Values from experiment

formula, source, heat capacity [J/(mol K)]
Ag (298 K), experimental, 27